Values from experiment

## Cs0.55Na0.37(AlO2)(SiO2)1.34 (zeolite X, zero coverage, evacuated at 400 C, partly decationized, for C2H4)
Measured results
heat of adsorption: 7.7 kcal/mol

## W (polycrystal, desorption activation energy per O atom, for O)
Measured results
heat of adsorption: 147 kcal/mol

## Fe (differential heat, dissociative chemisorption, for H2)
Measured results
heat of adsorption: 32 kcal/mol

## W ((110) face, bcc, for H)
Measured results
heat of adsorption: 68 kcal/mol